In the laboratory, Ge (maximum, for Au, 1173 K) shows a solid solubility of 3e+16 per cm³. In the laboratory, Si (maximum, for Li) shows a solid solubility of 6.5e+19 per cm³.